Laboratory data

| formula | density [g/cm³], experimental |
|---|---|
| Pb2CuCl2(OH)4 (diaboleite) | 5.42 |
| TlNO3 (orthorhombic) | 5.556 |
| CdAl2S4 (Fd-3m, spinel, high-pressure phase, made at 4.5 GPa and 400 C) | 3.65 |
| Cu3ErS3 (P-3, trigonal) | 6.2 |
| K2Au2GeS4 (from X-ray cell, 200 K) | 4.831 |
| ThB6 | 7.1 |
| PbS (Fm-3m, galena) | 7.58 |
| ZnF2(Pb5(CrO4)3SiO4)2 (P1, hemihedrite) | 6.42 |
| Tb (printed as specific gravity) | 8.234 |
| Ag (bulk) | 10.5 |
| P (red phosphorus, 293 K) | 2.2 |
| Bi2Te3 (R-3m, tellurobismuthite) | 7.74 |